Reported measurements

## GaAs (maximum value, 300 K)
Measured results
electron mobility: 8500 cm²/(V s)

## AlAs (highest reported, 300 K)
Measured results
electron mobility: 300 cm²/(V s)

## GaN (film, MOCVD on low-temperature GaN buffer, Hall, 298 K)
Measured results
electron mobility: 900 cm²/(V s)

## Mg2Si (Fm-3m)
Measured results
electron mobility: 550 cm²/(V s)

## Ba8Ga16Si30 (8.7e+20 carriers per cm³, type I clathrate, 298 K)
Measured results
electron mobility: 8.4 cm²/(V s)

## ZnO (film, 7.6e+20 carriers per cm³, Ga-doped, 2-4 wt.% Ga2O3 in source pellet, deposited at 350 C, Hall)
Measured results
electron mobility: 35.5 cm²/(V s)

## Ba0.03Sr0.97TiO3 (1273 K)
Measured results
electron mobility: 0.23 cm²/(V s)

## GaAs (approximate, ionized impurities photoneutralized by illumination, 4 K)
Measured results
electron mobility: 2000000 cm²/(V s)

## CdGeP2 (I-42d, chalcopyrite, n-type, 300 K)
Measured results
electron mobility: 100 cm²/(V s)

## C (2e+18 carriers per cm³, graphite, majority carriers, hot pressed and annealed pyrolytic graphite, in the basal plane, 77 K)
Measured results
electron mobility: 58200 cm²/(V s)

## GaN (P63mc, film, 9.8e+17 carriers per cm³, wurtzite, n-type, H-plasma-treated oriented nanofilm on Si, Hall)
Measured results
electron mobility: 4.31 cm²/(V s)

## AgBr (drift and Hall values agree, 298 K)
Measured results
electron mobility: 60 cm²/(V s)

## GaAs (film, n-type, highest value, flow-rate modulation epitaxy layer, carriers 1e14-1e16 cm-3, 77 K)
Measured results
electron mobility: 42000 cm²/(V s)

## CdO (1e+20 carriers per cm³, Hall, 298 K)
Measured results
electron mobility: 250 cm²/(V s)

## GaN (film, 3.3e+17 carriers per cm³, n-type, HVPE-grown epilayer, Hall)
Measured results
electron mobility: 258 cm²/(V s)

## In2O3 (film, 1.5e+20 carriers per cm³, 3 at.% Mo-doped, spray pyrolysis, annealed 250 C 1 h, Hall)
Measured results
electron mobility: 42.9 cm²/(V s)

## Ge (relatively pure, 300 K)
Measured results
electron mobility: 3800 cm²/(V s)

## GaN (3e+18 carriers per cm³, n-type, Ge-doped, neutron-irradiated 5 h, Hall)
Measured results
electron mobility: 256 cm²/(V s)

## InAs (cubic, 300 K)
Measured results
electron mobility: 33000 cm²/(V s)

## GaP (relatively pure samples, Hall, 300 K)
Measured results
electron mobility: 189 cm²/(V s)

## In0.53Ga0.47As (film, undoped)
Measured results
electron mobility: 9900 cm²/(V s)

## In2O3
Measured results
electron mobility: 20 cm²/(V s)

## Si (As-implanted layer, As concentration 2e21 cm-3, not fully activated, approximate, drift)
Measured results
electron mobility: 30 cm²/(V s)

## GaAs (doped, resistivity 0.01 ohm cm)
Measured results
electron mobility: 4300 cm²/(V s)

## GaN (1e+18 carriers per cm³, n-type, HVPE freestanding substrate)
Measured results
electron mobility: 441 cm²/(V s)

## ZnO (P63mc, film, 9.5e+19 carriers per cm³, wurtzite, Al-doped)
Measured results
electron mobility: 26.8 cm²/(V s)

## Hg0.8Cd0.2Te (n-type, approximate, 77 K)
Measured results
electron mobility: 200000 cm²/(V s)

## ZnO (film, 2.1e+20 carriers per cm³, B-doped, sputtered on glass at 110 C)
Measured results
electron mobility: 37.8 cm²/(V s)

## GaAs (F-43m, zincblende, purest material, drift, 300 K)
Measured results
electron mobility: 9200 cm²/(V s)

## Pb0.999In0.001Te (polycrystal, 5.1e+18 carriers per cm³, n-type, spark plasma sintered, Hall, 300 K)
Measured results
electron mobility: 810 cm²/(V s)

## Si (Fd-3m, diamond, donor density about 1e15 cm-3, 300 K)
Measured results
electron mobility: 1500 cm²/(V s)

## Si (1e+17 carriers per cm³, doped, 1e17 cm-3)
Measured results
electron mobility: 700 cm²/(V s)